U3Si2 (P4/mbm, β, D5a) by measurement -> resistivity 150 μΩ cm
Al (solid at melting point, 931 K) by measurement -> resistivity 10.9 μΩ cm
Pb (film, metal coating) by measurement -> resistivity 20.65 μΩ cm
Yb (Fm-3m, fcc, 298 K) by measurement -> resistivity 26 μΩ cm